## K2Cu3FeS4 (murunskite, tetragonal)
Experimental results
unit cell: a = 3.88 Å, c = 13.1 Å

## CsMnF4 (tetragonal)
Experimental results
unit cell: a = 7.936 Å, c = 6.341 Å

## Au3Cd (powder, α1, faulted L1_2-type)
Experimental results
unit cell: a = 4.117 Å, c = 4.131 Å

## CeMg3 (BiF3 type (D03))
Experimental results
unit cell: a = 7.436 Å

## Gd2Fe14B (P42/mnm, 298 K)
Experimental results
unit cell: a = 8.777 Å

## CoSe (hP4)
Experimental results
unit cell: a = 3.62 Å

## Ni11As8 (maucherite, tetragonal)
Experimental results
unit cell: a = 6.87 Å, c = 21.81 Å

## Zr0.92Y0.08O1.96 (P42/nmc, tetragonal, along c, 298 K)
Experimental results
unit cell: c = 5.165 Å

## MnPdTe (F-43m, powder, C1b)
Experimental results
unit cell: a = 6.261 Å

## KCrS2 (R-3m, NaHF2 type, hexagonal axes)
Experimental results
unit cell: a = 3.62 Å, c = 21.16 Å

## CdSb
Experimental results
unit cell: a = 6.458 Å, b = 8.236 Å, c = 8.509 Å

## Na0.6Mn2O4(H2O)1.5 (birnessite)
Experimental results
unit cell: a = 5.175 Å, b = 2.85 Å, c = 7.337 Å

## V3N (hexagonal)
Experimental results
unit cell: a = 2.835 Å, c = 4.541 Å

## Ac2O3 (P-3m1, hexagonal La2O3 type)
Experimental results
unit cell: a = 4.07 Å, c = 6.29 Å

## Cu(PO3)2
Experimental results
unit cell: a = 9.82 Å, b = 8.899 Å

## CaAl2Si2O8 (α, hexagonal)
Experimental results
unit cell: a = 5.1 Å, c = 14.72 Å

## MnCO3 (R-3c, rhodochrosite)
Experimental results
unit cell: a = 4.74 Å, c = 15.54 Å

## Cu2Se (fluorite type)
Experimental results
unit cell: a = 5.761 Å

## TlBa2Ca2Cu3O9 (Tl-1223)
Experimental results
unit cell: c = 15.9 Å

## Nd0.5Ca0.5Mn0.9Ga0.1O3 (powder, orthorhombic perovskite, 298 K)
Experimental results
unit cell: a = 5.395 Å, b = 7.595 Å, c = 5.376 Å

## Pu2B12O18(OH)4Br2(H2O)3.5
Experimental results
unit cell: a = 8.1 Å, b = 14.635 Å, c = 9.825 Å

## Kr (Fm-3m, fcc, at low temperature)
Experimental results
unit cell: a = 5.69 Å

## NiCs4(P3O9)2(H2O)6
Experimental results
unit cell: a = 19.992 Å, b = 6.5 Å, c = 18.445 Å

## Li4Mn5O12 (Fd-3m, spinel)
Experimental results
unit cell: a = 8.19 Å